Laboratory data

| formula | resistivity [μΩ cm], lab-measured |
|---|---|
| Fe (323 K) | 11.5 |
| Al (Fm-3m, fcc) | 2.66 |
| Pt (673 K) | 25.4 |
| Be (973.2 K) | 26.5 |
| Al (900 K) | 10.4 |
| Ag (at 0 or 20 C, not specified which) | 1.63 |
| Ta2N (bulk material, 300 K) | 175 |
| Fe (ideally pure element, intrinsic part, 80 K) | 0.64 |
| Cd (hcp, 293 K) | 6.99 |
| Al (cable conductor grade, 293 K) | 2.8264 |
| Pt0.909Rh0.091 (293 K) | 17 |
| Bi2Ru2O7 (Fd-3m, pyrochlore, nominal, oxygen content 7-x, 300 K) | 700 |
| NbN0.90 (porous sample, corrected for porosity, 77 K) | 44.95 |
| Cu0.284Ni0.716 (polycrystal, 273 K) | 40.19 |
| Ir (ideal, residual resistivity subtracted, 273 K) | 4.65 |
| Pt0.677Rh0.241Ru0.082 (Pt-15 wt% Rh-5 wt% Ru, 293 K) | 31 |